According to lab measurements, BaTiO3 (ceramic, hydrothermal powder, sintered at 1200 C, 293 K) has a static permittivity of 3300.